Laboratory data

As measured, ZrH1.81 is found to have a density of 5.62 g/cm³. As measured, MgS (niningerite) is found to have a density of 2.66 g/cm³. As measured, Hf (Im-3m, bcc, 2273 K) is found to have a density of 12.61 g/cm³. Pb9As13S28 (liveingite) was studied experimentally, and its density equals 5.3 g/cm³. As measured, NaMg3Cr6(Si6O18)(BO3)3(OH)4 (chromdravite, specific gravity, natural mineral) is found to have a density of 3.4 g/cm³. PbCu(SO4)(OH)2 (linarite, from specific gravity) was studied experimentally, and its density equals 5.35 g/cm³. As measured, GaSb (F-43m, sphalerite) is found to have a density of 5.619 g/cm³. P4S3 (crystal or theoretical maximum density) was studied experimentally, and its density equals 2.08 g/cm³. As measured, Al7Cu2Fe (P4/mnc, tetragonal, β(FeCu)) is found to have a density of 4.3 g/cm³. As measured, Co(IO3)2(H2O)4 is found to have a density of 3.46 g/cm³. W5Si3 (I4/mcm, W5Si3 type) was studied experimentally, and its density equals 14.54 g/cm³. GdSI (hexagonal) was studied experimentally, and its density equals 4.98 g/cm³. Ca2(UO2)(CO3)3(H2O)11 (Aea2, liebigite) was studied experimentally, and its density equals 2.41 g/cm³. MgBO2(OH) (szajbelyite) was studied experimentally, and its density equals 2.6 g/cm³. Sb (gray (rhombohedral)) was studied experimentally, and its density equals 6.79 g/cm³. Ca2(SO4)(CO3)(H2O)4 (Pbcn, rapidcreekite, measured specific gravity) was studied experimentally, and its density equals 2.21 g/cm³.